Laboratory data

- SrCl2 (Fm-3m, fluorite): zone-centre LO phonon (measured) 243 cm⁻¹
- ZnTe (F-43m, polycrystal, zincblende): zone-centre LO phonon (measured) 203 cm⁻¹
- GaN (P63mc, wurtzite, A1, zero-pressure value from fit, 298 K): zone-centre LO phonon (measured) 736.4 cm⁻¹
- NaCl (Fm-3m, NaCl structure, 80 K): zone-centre LO phonon (measured) 264 cm⁻¹
- Ga0.47In0.53As (InAs-like mode): zone-centre LO phonon (measured) 235 cm⁻¹
- MgO (derived from assignment of two-phonon Raman spectrum): zone-centre LO phonon (measured) 740 cm⁻¹
- GaP: zone-centre LO phonon (measured) 398 cm⁻¹
- NaBr (Fm-3m, NaCl structure, 295 K): zone-centre LO phonon (measured) 207 cm⁻¹
- CdTe (film, 12 K): zone-centre LO phonon (measured) 170 cm⁻¹
- CdS0.41Te0.59 (film, CdS-like LO mode of alloy, 10 K): zone-centre LO phonon (measured) 276.2 cm⁻¹
- BP (film, cubic (c-BP), polycrystalline film on Si, 6 sccm PH3, annealed at 1150 °C, residual stress): zone-centre LO phonon (measured) 825 cm⁻¹
- InSb (F-43m, zincblende): zone-centre LO phonon (measured) 193 cm⁻¹
- PbTe (polycrystal, ball-milled and sintered, cold-pressed pellet): zone-centre LO phonon (measured) 100.3 cm⁻¹
- GaAs (n-type, carrier density below 7.4e16 cm-3): zone-centre LO phonon (measured) 296 cm⁻¹
- Ga0.514In0.486P (film, InP-like mode, disordered alloy, 298 K): zone-centre LO phonon (measured) 362.4 cm⁻¹
- ZnS (P63mc, wurtzite, E1): zone-centre LO phonon (measured) 352 cm⁻¹
- AlN (P63mc, wurtzite, E1, zero-pressure value of linear fit): zone-centre LO phonon (measured) 910.1 cm⁻¹
- ZnSe (F-43m, zincblende): zone-centre LO phonon (measured) 246 cm⁻¹
- GaP (300 K): zone-centre LO phonon (measured) 402 cm⁻¹
- CdS (A1, along c): zone-centre LO phonon (measured) 305 cm⁻¹
- CdS (film, cubic, grown on InP(110)): zone-centre LO phonon (measured) 300 cm⁻¹
- SiC (P63mc, wurtzite, E1, in the basal plane, 298 K): zone-centre LO phonon (measured) 962 cm⁻¹
- CdSe0.15Te0.85 (F-43m, zincblende, CdTe-like mode, 300 K): zone-centre LO phonon (measured) 163 cm⁻¹
- CdS (hexagonal): zone-centre LO phonon (measured) 319 cm⁻¹